Laboratory data

When Fe2O3 (R-3c, hematite, below Morin transition near 265 K; weakly ferromagnetic above) is measured, the magnetic order is antiferromagnetic.

Researchers measured Y0.9Ce0.1CoO3 and found that its magnetic order is ferromagnetic.

When KMn0.25Ni0.75F3 is measured, the magnetic order is antiferromagnetic.

When YFeAl (P63/mmc, MgZn2 type) is measured, the magnetic order is ferromagnetic.

Researchers measured CrVO4 and found that its magnetic order is antiferromagnetic.

Researchers measured Pr3Pd20Ge6 (Fm-3m, Cr23C6 type, 4a site Pr moments, below 77 mK) and found that its magnetic order is antiferromagnetic.

When Fe2O3 (haematite (α), canted, weak parasitic ferromagnetism above Morin transition) is measured, the magnetic order is antiferromagnetic.

When LaCo12B6 (R-3m, SrNi12B6 type) is measured, the magnetic order is ferromagnetic.

Researchers measured MnTe (hexagonal) and found that its magnetic order is antiferromagnetic.

Researchers measured GdRh2Si2 and found that its magnetic order is antiferromagnetic.

When Li0.67Cr0.67Ni0.66O2 (R-3m, polycrystal, α-NaFeO2 type) is measured, the magnetic order is antiferromagnetic.

Researchers measured Cu0.5Co0.5Fe1.97Gd0.03O4 (powder, spinel, 298 K) and found that its magnetic order is ferrimagnetic.

Researchers measured GaFe3N and found that its magnetic order is antiferromagnetic.

Researchers measured YBa2Fe3O8 (P4/mmm, G-type) and found that its magnetic order is antiferromagnetic.

Researchers measured FePO4 (trigonal) and found that its magnetic order is antiferromagnetic.

When La2CrFeO6 (perovskite) is measured, the magnetic order is antiferromagnetic.

When Fe1.2Ti0.8O3 (ilmenohematite) is measured, the magnetic order is ferrimagnetic.

When LaMnPO (P4/nmm, ZrCuSiAs type, checkerboard type) is measured, the magnetic order is antiferromagnetic.

Researchers measured KMnF4(H2O) (canted, weak ferromagnetism) and found that its magnetic order is antiferromagnetic.

When Pr0.89Fe4Sb12 (Im-3, filled skutterudite) is measured, the magnetic order is ferrimagnetic.

When (Lu0.8Ce0.2)2Fe17 (P63/mmc, Th2Ni17 type) is measured, the magnetic order is antiferromagnetic.

Researchers measured RbNiF3 (P63/mmc, 6H) and found that its magnetic order is ferrimagnetic.

Researchers measured Ni3(Fe(CN)6)2 and found that its magnetic order is ferromagnetic.

When Fe80Al20 (Im-3m, powder, bcc, disordered, mechanically alloyed, 298 K) is measured, the magnetic order is ferromagnetic.